Q: What formation enthalpy has been measured for BeBr2 (orthorhombic)?
A: -368 kJ/mol.

Q: What formation enthalpy has been measured for Lu(NO3)3(H2O)4 (tetrahydrate)?
A: -2413.7 kJ/mol.

Q: What formation enthalpy has been measured for HgBr2 (orthorhombic, 298.15 K)?
A: -170.7 kJ/mol.

Task: give the experimental result for HBO2 (298 K).
Answer: formation enthalpy -789 kJ/mol

Q: What formation enthalpy has been measured for UO2(NO3)2(H2O)3 (298.15 K)?
A: -2280 kJ/mol.

Q: What formation enthalpy has been measured for TaBr5 (orthorhombic, 298 K)?
A: -598.3 kJ/mol.

Q: What formation enthalpy has been measured for NiO (298 K)?
A: -240 kJ/mol.

Q: What formation enthalpy has been measured for ThCl4 (298 K)?
A: -1187.1 kJ/mol.

Task: give the experimental result for ThO2 (298 K).
Answer: formation enthalpy -1200 kJ/mol

Task: give the experimental result for Bi2S3 (bismuthinite, 298 K).
Answer: formation enthalpy -135.2 kJ/mol

Q: What formation enthalpy has been measured for ZrF4 (298 K)?
A: -1912.5 kJ/mol.

Task: give the experimental result for CsAlH4.
Answer: formation enthalpy -164.8 kJ/mol